For Ti₃Al, the gap is zero.

IrTi is metallic, so its gap is 0 eV.